Experimental results

According to lab measurements, C (Fd-3m, diamond, visible) has a refractive index of 2.4.